Laboratory data

formula	formation enthalpy (experimental) [kJ/mol]
SiO2	-911.5